Experimental results

Task: give the experimental result for Sn (β, 99.8% purity, annealed 1 h at 190 C).
Answer: microindentation hardness 7.2 kgf/mm²